Experimental results

Experiment gives NaBr (static (DC) field) a breakdown field of 0.83 MV/cm. Experiments find that MgO (film, forward bias at 5 mA/cm2, deposited at 100 C on n-GaN with ECR oxygen plasma) has a breakdown field of 1.2 MV/cm. Experiment gives NaCl (0.8:8000 us impulses, graphite cathode, polished, annealed, mean, 293 K) a breakdown field of 1.1 MV/cm. Experiment gives Si (1e+14 carriers per cm³, critical junction field, lightly doped side of p-n junction) a breakdown field of 0.2 MV/cm. Experiment gives Al2O3 (ceramic, commercial substrate grade) a breakdown field of 0.12 MV/cm. Experiments find that C (diamond, CVD diamond) has a breakdown field of 10 MV/cm. Experiments find that SiO2 (amorphous, film, LPCVD from SiCl2H2 + N2O at 900 C) has a breakdown field of 10 MV/cm. Experiments find that Al2O3 (film) has a breakdown field of 1 MV/cm. Experiment gives Si (1e+16 carriers per cm³, critical junction field, lightly doped side of p-n junction) a breakdown field of 0.45 MV/cm. Experiments find that TiO2 (film, doped with 1.2 at.% Ce, RF sputtered) has a breakdown field of 0.07 MV/cm. Experiment gives AlN (ceramic, hexagonal) a breakdown field of 0.15 MV/cm. Experiment gives Al2O3 (ceramic, about 99.6% pure alumina substrate) a breakdown field of 0.2 MV/cm. Experiments find that SiO2 (amorphous, film, deposited from SiH4 + O2 at 450 C, contains H) has a breakdown field of 8 MV/cm. Experiment gives NaF (optical-frequency field, bulk, uncertain up to 50%) a breakdown field of 11 MV/cm. Experiments find that GaN has a breakdown field of 2.5 MV/cm. Experiment gives GaAs (maximum reported value, 300 K) a breakdown field of 0.6 MV/cm.